Values from experiment

- Ag0.9979Pb0.0021 (polycrystal, for Ag, 973 to 1073 K): activation energy of diffusion (measured) 178 kJ/mol
- U (β, tetragonal, for U, 973 to 1028 K): activation energy of diffusion (measured) 176 kJ/mol
- KMg3AlSi3O10(OH)2 (phlogopite, natural mica, 4% annite, for Ar): activation energy of diffusion (measured) 242 kJ/mol
- NaAlSi3O8 (albite, for O): activation energy of diffusion (measured) 140 kJ/mol